Task: give the experimental result for K0.95Li0.05Ta0.40Nb0.60O3 (cooling run, unpoled).
Answer: ferroelectric Curie temperature 423 K

Task: give the experimental result for Ba0.75Ca0.25TiO3 (ceramic, at 1 kHz, on heating, sintered at 1450 C).
Answer: ferroelectric Curie temperature 385.39 K

Q: What ferroelectric Curie temperature has been measured for Li0.01Na0.99NbO3 (ceramic, on heating, residual antiferroelectric regions)?
A: 604 K.

Task: give the experimental result for BiFeO3.
Answer: ferroelectric Curie temperature 1083 K

Q: What ferroelectric Curie temperature has been measured for CoCr2O4?
A: 26 K.

Task: give the experimental result for LiNbO3 (R3c, congruent composition).
Answer: ferroelectric Curie temperature 1415 K

Task: give the experimental result for Ba2NaNb5O15.
Answer: ferroelectric Curie temperature 856 K

Q: What ferroelectric Curie temperature has been measured for RbHSO4 (second-order transition)?
A: 258 K.

Task: give the experimental result for K0.95Li0.05Ta0.56Nb0.44O3 (cooling run, unpoled).
Answer: ferroelectric Curie temperature 325 K

Q: What ferroelectric Curie temperature has been measured for Ca3CoMnO6?
A: 16 K.

Q: What ferroelectric Curie temperature has been measured for GeTe (approximate, rocksalt to trigonal)?
A: 670 K.

Q: What ferroelectric Curie temperature has been measured for CaBi2Ta2O9?
A: 1206 K.

Q: What ferroelectric Curie temperature has been measured for PbFe0.5Nb0.5O3?
A: 380 K.

Task: give the experimental result for PbMn0.3Nb0.3Ti0.4O3 (ceramic, tetragonal perovskite).
Answer: ferroelectric Curie temperature 527 K

Task: give the experimental result for TbMnO3 (perovskite, onset of cycloidal spin order, polarisation along c, along c).
Answer: ferroelectric Curie temperature 28 K

Task: give the experimental result for LiTaO3 (R3c).
Answer: ferroelectric Curie temperature 891 K

Q: What ferroelectric Curie temperature has been measured for NH4LiSO4?
A: 459.7 K.

Task: give the experimental result for Pb0.964Ge0.036Te (1.2e+18 carriers per cm³, p-type, from soft-mode frequency, cubic to rhombohedral).
Answer: ferroelectric Curie temperature 100 K

Task: give the experimental result for Ni3B7O13I.
Answer: ferroelectric Curie temperature 64 K

Task: give the experimental result for Zn0.91Li0.09O (from dielectric anomaly).
Answer: ferroelectric Curie temperature 470 K

Q: What ferroelectric Curie temperature has been measured for BaTiO3 (ceramic, tetragonal perovskite)?
A: 392 K.

Task: give the experimental result for (NH4)2SO4.
Answer: ferroelectric Curie temperature 223.7 K

Q: What ferroelectric Curie temperature has been measured for LiTaO3?
A: 907 K.

Q: What ferroelectric Curie temperature has been measured for Ca10.5(VO4)7 (whitlockite-type)?
A: 1383 K.